Laboratory data

compound	defect level below the conduction band (lab-measured) [meV]
ZnO (donor, interstitial, for H)	46
ZnSe (donor, for Ga)	27.2
Si (double donor, 0/+, for thermal donor F)	58
SiC (P63mc, 4H, donor, for N, 77 K)	55
GaAs (donor, Ga site, for Ge)	6
SiC (4H, donor, cubic site, for P, 300 K)	93
SiC (P63mc, 6H, acceptor, h site, for V)	865
GaAs (donor, for Si)	5.84
CdS (donor, interstitial Li, for Li)	28
Si (double donor, neutral state (0/+), ground state, for oxygen thermal donor TDD4)	62.2
Ge (donor, ground state (lowest 1S level), for P)	12.89
Ga2O3 (β, shallow donor, for Ge)	30
SiC (P63mc, 6H, donor, second cubic site, for N)	142
CuInSe2 (I-42d, chalcopyrite, donor, for Se vacancy)	80
ZnO (shallow donor, for muonium)	60
SiC (R3m, 15R, donor, deeper level (ED2), for N)	111